formula, source, Vickers hardness [kgf/mm²]
"Pt0.960Ti0.040 (solution treated at 1000 C, 1 wt% Ti)", lab-measured, 125
"TiN (Fm-3m, B1)", lab-measured, 1994
VSi2 (ceramic), lab-measured, 960
"Ba8Pd2.9Si43.1 (Pm-3n, clathrate-I)", lab-measured, 767